Experimental results

[lab-measured] HgSe (300 K): density = 8.25 g/cm³
[lab-measured] K2Mn(NH2)4 (P21/c): density = 1.93 g/cm³
[lab-measured] CaSO4 (Cmcm, anhydrite, specific gravity of mineral): density = 2.96 g/cm³
[lab-measured] Cs2ZnGe3Se8 (orthorhombic, calculated from lattice parameters): density = 4.647 g/cm³
[lab-measured] Na5.7Al5.7Si10.3O32(H2O)12 (zeolite P, tetragonal): density = 2.15 g/cm³
[lab-measured] Li (rounded value, 298 K): density = 0.53 g/cm³
[lab-measured] CoCO3 (spherocobaltite): density = 4.13 g/cm³
[lab-measured] WC (ceramic, hot pressed, 298 K): density = 15.67 g/cm³
[lab-measured] C (Fd-3m, diamond, printed as specific gravity): density = 3.52 g/cm³
[lab-measured] Pr2O3: density = 7.1 g/cm³
[lab-measured] PbMoO4 (wulfenite): density = 7 g/cm³
[lab-measured] In (face-centered tetragonal): density = 7.31 g/cm³